Values from experiment

| composition | Young's modulus [GPa], experimental |
|---|---|
| BaSO4 (barite, along b) | 53 |
| Fe35Ni25Co15Cr20Al5 (polycrystal, fcc, as-cast) | 147 |
| BaAl2Si2O8 (ceramic, celsian, flexural modulus, 1366 K) | 87 |
| Rb (cubic, 298 K) | 1.85 |
| Al2O3 (ceramic, 873 K) | 360 |
| Ta (Im-3m, polycrystal, bcc, 298 K) | 185.7 |
| AlN (P63mc, film, wurtzite) | 344.83 |
| V (298 K) | 132.6 |
| MgO (Fm-3m, rock salt) | 314 |
| KBr | 27 |
| Al2O3 (single-crystal fibre, along fibre axis) | 451 |
| U | 205 |